Bi₃Fe has no band gap: it is a metal. For FeSi₂, the band gap is 0.85 eV.